## AgBr
Experimental results
heat of fusion: 9.12 kJ/mol